- Cu (film, deposited at 180 °C, 298 K): microindentation hardness (measured) 170 kgf/mm²
- W2B (tetragonal): microindentation hardness (measured) 2420 kgf/mm²
- Ti5Si3 (P63/mcm, D8_8 hexagonal, 100 g load): microindentation hardness (measured) 980 kgf/mm²
- ThC2: microindentation hardness (measured) 600 kgf/mm²
- TaP (tetragonal): microindentation hardness (measured) 718 kgf/mm²
- CuAlTe2 (10 and 20 g loads): microindentation hardness (measured) 182 kgf/mm²
- UB2: microindentation hardness (measured) 1510 kgf/mm²
- TiN (load 50 g): microindentation hardness (measured) 1994 kgf/mm²
- Nb0.958O0.042 (H50, oxygen dissolved in Nb wire): microindentation hardness (measured) 480 kgf/mm²
- CoAl (cubic): microindentation hardness (measured) 440 kgf/mm²
- GaP: microindentation hardness (measured) 940 kgf/mm²
- CrSi (cubic): microindentation hardness (measured) 1005 kgf/mm²
- GdB4: microindentation hardness (measured) 1830 kgf/mm²
- MoB (β, load 50 g): microindentation hardness (measured) 2500 kgf/mm²
- Bi0.368Sb0.632 (polycrystal, 10 g load, homogeneous grains, melt cooled at 10000 deg/min, 298 K): microindentation hardness (measured) 103 kgf/mm²
- Ga2Te3: microindentation hardness (measured) 237 kgf/mm²
- CrSi2 (100 g load): microindentation hardness (measured) 1150 kgf/mm²
- MgO: microindentation hardness (measured) 500 kgf/mm²
- AgInSe2 (I-42d, polycrystal, chalcopyrite): microindentation hardness (measured) 230 kgf/mm²
- Al0.454Mg0.546 (polycrystal, γ, 50 g load): microindentation hardness (measured) 230 kgf/mm²
- Cu2SnS3: microindentation hardness (measured) 283 kgf/mm²
- Al2O3 (film, deposited at 1400 °C, 298 K): microindentation hardness (measured) 1000 kgf/mm²
- Ta5Ge3 (α): microindentation hardness (measured) 1600 kgf/mm²
- CrN (cubic): microindentation hardness (measured) 1100 kgf/mm²